compound	magnetic order (measured)
CuSeO4(H2O)5 (triclinic)	antiferromagnetic
CoBr2(H2O)2 (zero field, ferromagnetic chains along c)	antiferromagnetic